Values from experiment

composition & method & unit cell \\
\hline
CdTiO3 (orthorhombic perovskite, 293 K) & experiment & a = 10.834 Å, c = 7.615 Å \\